Values from experiment

Fe3Al2(SiO4)3 (Ia-3d, almandine garnet, adiabatic) | measured | bulk modulus 176.3 GPa
Ag0.984Al0.016 (294 K) | measured | bulk modulus 108.2 GPa
GaN (P63mc, wurtzite) | measured | bulk modulus 187 GPa
TeO2 (powder, paratellurite (tetragonal), isothermal) | measured | bulk modulus 44.4 GPa